Experiment gives MnNi (P4/mmm, CuAu (L1_0) type, for Mn, 77 K) an ordered moment of 4 μB. Experiment gives La0.6Sr0.4FeO2.936 (powder, rhombohedral, air-quenched from 1000 C, for Fe, 298 K) an ordered moment of 2.4 μB. Experiment gives ZnNMn3 (tetragonal, Mn I and II sites, below 140 K, for Mn) an ordered moment of 1 μB.